[measured] Mg2Si (298.15 K): standard entropy = 75.799 J/(mol K)
[measured] Hg2Cl2 (298 K): standard entropy = 192.5 J/(mol K)